Experimental results

Task: give the experimental result for InP (along [100], heavy holes).
Answer: hole mass 0.56 m_e

Task: give the experimental result for GaSb (light holes, 300 K).
Answer: hole mass 0.05 m_e

Task: give the experimental result for GaAs (directional geometric average mass).
Answer: hole mass 0.52 m_e

Task: give the experimental result for AlSb.
Answer: hole mass 0.9 m_e

Q: What hole mass has been measured for In0.53Ga0.47As (light holes)?
A: 0.051 m_e.

Q: What hole mass has been measured for Ge (field along [100], heavy holes, 1 K)?
A: 0.2825 m_e.

Task: give the experimental result for InAs (weighted average).
Answer: hole mass 0.4 m_e

Task: give the experimental result for GaN (P63mc, wurtzite).
Answer: hole mass 0.96 m_e

Task: give the experimental result for In0.53Ga0.47As (along [110], heavy holes).
Answer: hole mass 0.56 m_e

Q: What hole mass has been measured for P (black phosphorus, photon energy 10.4 meV, along c)?
A: 0.091 m_e.

Task: give the experimental result for PbTe (Fm-3m, rock salt, L valley, longitudinal, 4.2 K).
Answer: hole mass 0.24 m_e

Q: What hole mass has been measured for Si (300 K)?
A: 1.15 m_e.